Measured properties

| formula | defect level below the conduction band [kcal/mol], lab-measured |
|---|---|
| ZnS (donor, for excess Zn) | 5.8 |